## Si (intrinsic, lattice-limited, 300 K)
Experimental results
electron mobility: 1500 cm²/(V s)

## SiC (4H, bulk, 300 K)
Experimental results
electron mobility: 900 cm²/(V s)

## InSb (approximate value, 298 K)
Experimental results
electron mobility: 100000 cm²/(V s)

## GaAs0.85Sb0.15 (film, 1e+18 carriers per cm³, liquid-phase epitaxial film, 300 K)
Experimental results
electron mobility: 1700 cm²/(V s)

## In (metal, from conductivity times Hall coefficient, Hall)
Experimental results
electron mobility: 2.9 cm²/(V s)

## BaTiO3 (Verneuil grown, polydomain, reduced, Hall, 298 K)
Experimental results
electron mobility: 0.6 cm²/(V s)

## Te
Experimental results
electron mobility: 1750 cm²/(V s)

## ZnO (film, 5.6e+19 carriers per cm³, n-type, unimplanted, Hall, 298 K)
Experimental results
electron mobility: 1.94 cm²/(V s)

## Al0.2Ga0.8N (film, 1.1e+19 carriers per cm³, undoped, n-type, before hydrogen plasma treatment)
Experimental results
electron mobility: 2.2 cm²/(V s)

## In2O3 (film, 1.5e+20 carriers per cm³, H-doped, sputtered on glass, crystallised by 200 C vacuum anneal)
Experimental results
electron mobility: 140 cm²/(V s)

## GaAs (film, 3e+14 carriers per cm³, n-type OMCVD epilayer, carriers given as ND-NA, 77 K)
Experimental results
electron mobility: 64000 cm²/(V s)

## ZnO (P63mc, wurtzite, in the basal plane, Hall, 300 K)
Experimental results
electron mobility: 150 cm²/(V s)

## Ba7.79Ga14.81Si31.40 (clathrate, Hall, 298 K)
Experimental results
electron mobility: 10 cm²/(V s)

## Mg2Si (polycrystal, 1.4e+20 carriers per cm³, n-type, 1 at% Bi doped, sintered, Hall)
Experimental results
electron mobility: 81.9 cm²/(V s)

## GaAs (film, n-type epitaxial film about 10 um thick, sheet density 1.1e12 cm-2, 70 K)
Experimental results
electron mobility: 45000 cm²/(V s)

## Ga0.97Al0.03Sb (film, n-type, Te-doped, apparent mobility, Hall, 300 K)
Experimental results
electron mobility: 1790 cm²/(V s)

## Te (trigonal, approximate)
Experimental results
electron mobility: 1170 cm²/(V s)

## GaN (film, unintentionally doped n-type epilayer on sapphire, MOCVD-grown at 1080 C, 298 K)
Experimental results
electron mobility: 616 cm²/(V s)

## InP (film, 5e+14 carriers per cm³, n-type, MOVPE from TBP, Hall, 300 K)
Experimental results
electron mobility: 4403 cm²/(V s)

## InP (1.3e+16 carriers per cm³, undoped, n-type, LEC-grown, Hall)
Experimental results
electron mobility: 3439 cm²/(V s)

## GaAs (film, 7.9e+13 carriers per cm³, n-type, unintentionally doped epilayer, 77 K)
Experimental results
electron mobility: 160000 cm²/(V s)

## Si (film, 5e+16 carriers per cm³, n-type silicon-on-sapphire, significant surface and bulk impurity scattering, Hall, 300 K)
Experimental results
electron mobility: 400 cm²/(V s)

## CdS (high-purity, 300 K)
Experimental results
electron mobility: 250 cm²/(V s)

## BaSnO3 (5e+17 carriers per cm³, undoped, melt-grown, as-grown, Hall, 298 K)
Experimental results
electron mobility: 50 cm²/(V s)